Laboratory data

PbUO4 by measurement -> unit cell a = 5.53 Å, b = 7.95 Å, c = 8.18 Å